- Na2CO3(H2O)10 (at 589 nm, middle principal value, 298 K): refractive index (lab-measured) 1.4
- CeO2 (film, nominal value for optical coatings): refractive index (lab-measured) 2.4
- Se (at 589 nm, trigonal (γ-Se), in the basal plane): refractive index (lab-measured) 3
- AlVO4(H2O)3 (at 589 nm, steigerite, mean index): refractive index (lab-measured) 1.7
- LiF (at 84.34 nm): refractive index (lab-measured) 1.2
- BaSO4 (powder, average over directions): refractive index (lab-measured) 1.6
- CuGaS2 (I-42d, at 1000 nm, along c): refractive index (lab-measured) 2.5
- Fe4As2O11 (P-1, at 589 nm, angelellite, middle principal value): refractive index (lab-measured) 2.2